The valence and conduction bands of Zn₂In₂O₅ are separated by around 2.9 eV.

InSe ($E_g$ = 1.25 eV) is a semiconductor.